Measured properties

NdOs2 (P63/mmc, C14) | measured | saturation moment per atom 0.447 μB
Ba3Mg2Fe24O41 (Z-type hexaferrite, 0 K) | measured | saturation moment per atom 0.343 μB
Y2Co14B (4.2 K) | measured | saturation moment per atom 1.14 μB
GdNi4B | measured | saturation moment per atom 1.17 μB
Pd0.8822Ni0.1178 | measured | saturation moment per atom 0.26 μB
Y3Co5Ni6B4 (mean moment per Co atom, 4.2 K) | measured | saturation moment per atom 0.028 μB
MnFe2O4 (spinel) | measured | saturation moment per atom 0.65 μB
PrFe10SiC0.5 (spontaneous magnetization at 300 K, 300 K) | measured | saturation moment per atom 0.736 μB
U3Sb4 (I-43d, Th3P4 type) | measured | saturation moment per atom 0.686 μB
Mg0.25Mn1.75Ge0.125Sn0.875O4 (Fd-3m, spinel, mean Mn valence 2.13) | measured | saturation moment per atom 0.11 μB
Rh1.2Co0.8MnSn (Fm-3m, L2_1 Heusler) | measured | saturation moment per atom 1.15 μB
Pd2MnSn (Heusler) | measured | saturation moment per atom 1.05 μB
USTe (Pnma, PbCl2 type) | measured | saturation moment per atom 0.23 μB
FeCr2O4 (spinel, at 10 kOe, 4.2 K) | measured | saturation moment per atom 0.12 μB
Nd(Co0.78Fe0.22)9Si2 (I41/amd, polycrystal, BaCd11-derived tetragonal, 4.2 K) | measured | saturation moment per atom 1.11 μB
PuAs (Fm-3m, NaCl type, extrapolated to 0 K) | measured | saturation moment per atom 0.175 μB
Gd2Ni17 | measured | saturation moment per atom 0.463 μB
Ni (Fm-3m, fcc, 0 K) | measured | saturation moment per atom 0.61 μB
CoCr0.475Ga0.525 (quenched, 0 K) | measured | saturation moment per atom 0.65 μB
Gd0.4Dy0.6Co5 | measured | saturation moment per atom 0.09 μB
CaCu3Fe2Re2O12 (quadruple perovskite) | measured | saturation moment per atom 0.435 μB
Nd3Co12NiB2 | measured | saturation moment per atom 1.09 μB
Ni0.99Cr0.01 (average moment, in 57.3 kOe, 4.2 K) | measured | saturation moment per atom 0.562 μB
ErFe0.925Co0.925V0.15 (Fd-3m, MgCu2 type, at 6 T, 3 K) | measured | saturation moment per atom 1.87 μB